Reported measurements

Q: What monoclinic angle β has been measured for BaCa(CO3)2 (barytocalcite)?
A: 106 °.